Experimental results

Measurements on Ca5(PO4)3OH (hydroxyapatite, mineral sample, 298 K) yield a static permittivity of 6.33.

Measurements on Si3N4 (ceramic) yield a static permittivity of 8.59.

By experiment, one obtains for CaAl2Si2O8 (anorthite, at 1 MHz) a static permittivity of 6.9.

By experiment, one obtains for BaTiO3 (ceramic, tetragonal perovskite, poled, free (constant stress), along perpendicular to poling axis) a static permittivity of 1450.